Reported measurements

Researchers measured Mn4N (ε, 298 K) and found that its formation enthalpy is -30 kcal/mol.